Laboratory data

According to lab measurements, Ti0.25Zr0.53Nb0.22 (cast, deformed, annealed 0.5 h at 900 C, deformed again) has a superconducting temperature of 7.3 K.
In the laboratory, YRh4B4 (P42/nmc, CeCo4B4 type, primitive tetragonal) shows a superconducting temperature of 11.34 K.